Reported measurements

Mg3Si4O10(OH)2 (298 K) by measurement -> standard entropy 260.83 J/(mol K)
Al2SiO5 (sillimanite, 298.15 K) by measurement -> standard entropy 95.4 J/(mol K)
HfI4 (cubic, 298 K) by measurement -> standard entropy 269.9 J/(mol K)
As4O6 (cubic, 298 K) by measurement -> standard entropy 214.2 J/(mol K)
MgCO3 (298 K) by measurement -> standard entropy 65.69 J/(mol K)
Fe3O4 (298 K) by measurement -> standard entropy 151.53 J/(mol K)
Ca(OH)2 (298.15 K) by measurement -> standard entropy 83.387 J/(mol K)
NaN3 (298 K) by measurement -> standard entropy 96.86 J/(mol K)